Reported measurements

Experiments find that Si3N4 (β, along c, 273 to 1273 K) has a linear thermal expansion coefficient of 3.72 10⁻⁶/K. Experiment gives VN (approximate) a linear thermal expansion coefficient of 8.7 10⁻⁶/K. Experiments find that TlBr (99.999% purity) has a linear thermal expansion coefficient of 51.2 10⁻⁶/K. Experiments find that Dy (P63/mmc, α, hcp, in the basal plane, 400 K) has a linear thermal expansion coefficient of 6 10⁻⁶/K. Experiments find that La0.9Sr1.1CoO4 (Ruddlesden-Popper, oxygen-deficient, 573 to 973 K) has a linear thermal expansion coefficient of 24.3 10⁻⁶/K. Experiments find that Ag (approximate, 273 to 1173 K) has a linear thermal expansion coefficient of 22 10⁻⁶/K. Experiments find that Ge (190 K) has a linear thermal expansion coefficient of 4.7 10⁻⁶/K. Experiment gives Y (along c, 600 K) a linear thermal expansion coefficient of 19.7 10⁻⁶/K. Experiment gives Cr a linear thermal expansion coefficient of 6 10⁻⁶/K. Experiments find that FeTiO3 (R-3, ilmenite, mean, heating to 1050 C, along a) has a linear thermal expansion coefficient of 10.1 10⁻⁶/K. Experiment gives BeO (ceramic, density 2.92 g/cm3, 298 to 1273 K) a linear thermal expansion coefficient of 9 10⁻⁶/K. Experiment gives InSb (F-43m, zincblende, 300 K) a linear thermal expansion coefficient of 5.37 10⁻⁶/K.